Values from experiment

compound & method & linear thermal expansion coefficient [10⁻⁶/K] \\
\hline
MgO (298 to 1773 K) & experiment & 15 \\
Be3Al2(SiO3)6 (P6/mcc, beryl, in the basal plane, 313 K) & experiment & 1.4 \\
TiO2 & experiment & 7.3 \\
Fe (commercial purity, typical) & experiment & 12 \\
(ZrO2)0.9(Y2O3)0.1 (ceramic, 573 K) & experiment & 8.9 \\
SiO2 (amorphous, fused silica, annealed, smoothed fit to measurements, 298 K) & experiment & 0.49 \\
Cu (273 to 373 K) & experiment & 17 \\
Al2SiO5 (andalusite, along b, 298 to 1273 K) & experiment & 9.1 \\
HoB4 (ceramic, quasi-isotropic mean, pressed and sintered, 293 to 1273 K) & experiment & 7.8 \\
SrF2 & experiment & 20 \\
Si3N4 & experiment & 2.4 \\
BeO (hexagonal) & experiment & 6 \\
Cr3C2 (mean) & experiment & 10 \\
MgO (periclase, 293 to 1273 K) & experiment & 14 \\
Cu (400 K) & experiment & 17 \\
ZnS (along c, 60 to 243 K) & experiment & 3.3 \\
NdTaO4 (fergusonite) & experiment & 9.9 \\
SiC (ceramic, sintered, density 3.1 g/cm3, 273 to 1273 K) & experiment & 4.3 \\
B4C & experiment & 5.2 \\
Th0.05Ce0.90Zr0.05O2 (Fm-3m, fluorite, 293 to 1473 K) & experiment & 12 \\
Zn (293 K) & experiment & 31 \\
Nb (100 K) & experiment & 5.2 \\
MgMn2O4 (spinel, 1073 K) & experiment & 8.7 \\
CaCO3 (calcite, along c) & experiment & 24 \\
Rh (273 to 373 K) & experiment & 8.3 \\
Se (amorphous, melted and cast, 113 to 273 K) & experiment & 37 \\
SrSmCo1.6Mn0.4O6 (double perovskite, oxygen-deficient (O6-delta), wide-range average, may include chemical expansion, 298 to 1123 K) & experiment & 21 \\
Cu (293 to 373 K) & experiment & 16 \\
Se (trigonal (grey), along c, 293 to 486 K) & experiment & -17 \\
Bi2V0.95Ti0.05O5.5 (oxygen-deficient (5.5-δ), range spans α/β and β/γ transitions, 298 to 1073 K) & experiment & 9.6 \\
Sr (Fm-3m, fcc, 293 K) & experiment & 23 \\
Sm0.6Sr0.4Co0.2Fe0.8O3 (perovskite, 373 to 853 K) & experiment & 14 \\